| composition | magnetic order, measured |
|---|---|
| Tb (below the helical antiferromagnetic phase) | ferromagnetic |
| (Pd0.975Ag0.025)0.99Fe0.01 | ferromagnetic |
| MoSr2YCu2O8 (P4/mmm, polycrystal, 1212-type tetragonal, oxygen content 8-delta, coexists with superconductivity) | antiferromagnetic |
| Er0.4Ho0.6Rh4B4 (reentrant superconductor, zero field) | ferromagnetic |